Laboratory data

Measurements on Te (bulk, lattice part, along c, 300 K) yield a thermal conductivity of 2.9 W/(m K).

By experiment, one obtains for Al (high purity, 77 K) a thermal conductivity of 410 W/(m K).

By experiment, one obtains for Al2O3 (R-3c, polycrystal, alpha, 99.5% pure fiber, 98% dense) a thermal conductivity of 31.1 W/(m K).

Measurements on Al2O3 (R-3c, sapphire, 1173 K) yield a thermal conductivity of 7.53 W/(m K).

By experiment, one obtains for Pu (77 K) a thermal conductivity of 2.8 W/(m K).

Measurements on Ge0.86Sn0.14 (film, CVD-grown epitaxial layer) yield a thermal conductivity of 4 W/(m K).

By experiment, one obtains for BeO (600 K) a thermal conductivity of 111 W/(m K).

By experiment, one obtains for Sb (solid at melting point) a thermal conductivity of 17 W/(m K).